{"formula": "Si (at 1239.8 nm)", "source": "measured", "reflectance [%]": 31.1}
{"formula": "Au (film, at 10000 nm)", "source": "measured", "reflectance [%]": 98.9}
{"formula": "InSb (at 619.9 nm, derived from ellipsometric optical constants, 300 K)", "source": "measured", "reflectance [%]": 44.3}
{"formula": "Al (film, at 400 nm, normal incidence, mirror coating)", "source": "measured", "reflectance [%]": 92.4}
{"formula": "AgHgAsS3 (C2/c, at 700 nm, laffittite, R1, lower of two polarisations)", "source": "measured", "reflectance [%]": 26.3}
{"formula": "Ni11As8 (P41212, at 640 nm, maucherite, R2, higher reflectance of anisotropic section)", "source": "measured", "reflectance [%]": 56}
{"formula": "TlFeS2 (at 580 nm, raguinite, R2, higher of the two polarised values)", "source": "measured", "reflectance [%]": 36.3}
{"formula": "Cu2S (at 600 nm, chalcocite)", "source": "measured", "reflectance [%]": 30}
{"formula": "CuInS2 (at 400 nm, roquesite, R2, polished section)", "source": "measured", "reflectance [%]": 27.2}
{"formula": "Ag3SbS3 (at 625 nm, pyrargyrite, mean over grains, unpolarised light)", "source": "measured", "reflectance [%]": 26.7}
{"formula": "Pt (at 9000 nm)", "source": "measured", "reflectance [%]": 95.4}
{"formula": "AgBi3S5 (C2/m, at 580 nm, pavonite, R2, higher of two polarised values)", "source": "measured", "reflectance [%]": 47.3}
{"formula": "Fe3O4 (at 546 nm, magnetite)", "source": "measured", "reflectance [%]": 20}
{"formula": "Fe3O4 (Fd-3m, at 700 nm, magnetite)", "source": "measured", "reflectance [%]": 21}
{"formula": "FeAsS (P21/c, arsenopyrite, green light, middle principal value)", "source": "measured", "reflectance [%]": 47.94}
{"formula": "Rh (film, at 3000 nm, evaporated film)", "source": "measured", "reflectance [%]": 94.5}
{"formula": "KCl (at 23000 nm, sylvite, residual-ray band)", "source": "measured", "reflectance [%]": 2.3}
{"formula": "Au (at 640 nm, 843 K)", "source": "measured", "reflectance [%]": 91}
{"formula": "AuSb2 (at 546 nm, aurostibite)", "source": "measured", "reflectance [%]": 61}
{"formula": "MoS2 (at 420 nm, molybdenite, minimum)", "source": "measured", "reflectance [%]": 22}
{"formula": "C (P63/mmc, at 650 nm, graphite, in the basal plane)", "source": "measured", "reflectance [%]": 24}
{"formula": "ZnSe (at 45700 nm, reststrahlen peak maximum, 298 K)", "source": "measured", "reflectance [%]": 88}
{"formula": "Pd3Pb2 (P63/mmc, at 660 nm, plumbopalladinite, NiAs type, Rp, lesser principal reflectance, natural mineral)", "source": "measured", "reflectance [%]": 61.7}
{"formula": "Ag (film, at 650 nm)", "source": "measured", "reflectance [%]": 98.5}
{"formula": "InAs (at 666.6 nm)", "source": "measured", "reflectance [%]": 36}
{"formula": "Ge (at 206.6 nm, derived from measured dielectric function)", "source": "measured", "reflectance [%]": 65.3}
{"formula": "MnO2 (Pnma, at 548 nm, ramsdellite, maximum over polarisation directions, in air)", "source": "measured", "reflectance [%]": 33}
{"formula": "FeAsS (at 546 nm, arsenopyrite, along b)", "source": "measured", "reflectance [%]": 51.8}
{"formula": "Cu (at 193 nm)", "source": "measured", "reflectance [%]": 34}
{"formula": "UO2 (Fm-3m, uraninite, red light, natural mineral)", "source": "measured", "reflectance [%]": 12.5}
{"formula": "Ag (at 9000 nm, solid piece)", "source": "measured", "reflectance [%]": 98.9}
{"formula": "Au (at 260 nm)", "source": "measured", "reflectance [%]": 35.6}